Zn2GeO4's band gap is approximately 4.68 eV. ZnLa2Se4 is a semiconductor whose band gap is 1.86 eV.